Measured properties

By experiment, one obtains for Bi1.5Zn0.75Mg0.25Nb0.75Ta0.75O7 a breakdown field of 650 kV/cm. Measurements on BaTiO3 (film, perovskite, sputtered at 350 C, ultrafine columnar grains) yield a breakdown field of 7000 kV/cm. By experiment, one obtains for Pb0.91La0.09(Zr0.65Ti0.35)O3 (film, 1000 nm sol-gel film, random orientation) a breakdown field of 2177 kV/cm. Measurements on BaTiO3 (ceramic, cold-sintered ceramic) yield a breakdown field of 90 kV/cm.